composition, source, cohesive energy [kJ/mol]
"Co (sublimation enthalpy at 298.15 K, 298 K)", experimental, 423
"Ti (enthalpy of atomization at 25 °C, 298 K)", experimental, 469
"C (diamond, atomization enthalpy at 298 K, 298 K)", experimental, 714.8
"Ru (hcp, enthalpy of sublimation)", experimental, 649.6